Laboratory data

compound & method & density [g/cm³] \\
\hline
H2SeO3 (given as specific gravity) & experiment & 3.004 \\
HoFe11Ti (I4/mmm, ThMn12 type, theoretical density from lattice constants) & experiment & 7.9126 \\
PrBr3 (P63/m) & experiment & 5.31 \\
CaCu(OH)(VO4) (P212121, tangeite) & experiment & 3.82 \\
NiFe2O4 (trevorite) & experiment & 5.37 \\
HfN (cubic, theoretical (X-ray) density) & experiment & 13.94 \\
Cu(IO3)2(H2O) (triclinic) & experiment & 4.872 \\
K2CrO4(Cr(OH)CrO4)2 (powder, amorphous powder) & experiment & 2.28 \\
Ag3AuS2 (uytenbogaardtite, calculated from cell) & experiment & 8.45 \\
CaSiO3 (wollastonite (triclinic), 293 K) & experiment & 2.92 \\
MnO(OH) (manganite, given as specific gravity) & experiment & 4.33 \\
MnTe (P63/mmc, α, NiAs type, 298 K) & experiment & 6.062 \\